Reported measurements

composition, source, Debye temperature [K]
"Sn (average over temperature range of specific-heat data, calorimetric)", measured, 165
"Nb3Sn (Pm-3n, A15, from data above Tc)", measured, 270
"Mg42Y8Zn50 (F-type icosahedral quasicrystal, calorimetric)", measured, 325
"Ba8Al16Ge30 (clathrate, resistivity)", measured, 380
"TiO2 (P42/mnm, rutile)", measured, 670
"In (fitted where Cv is about half the Dulong-Petit value, calorimetric)", measured, 129
Pu (low-temperature limit (0 K)), measured, 161
"MnO (derived from measured elastic moduli at T, elastic, 300 K)", measured, 534
"Nb0.85Zr0.15 (polycrystal, arc-melted, annealed at 1000 C, calorimetric)", measured, 234
"Zn (fit where heat capacity is half the Dulong-Petit value, calorimetric)", measured, 234
MnSe (cubic), measured, 360
"MgO (from heat capacity at T near half theta, calorimetric)", measured, 800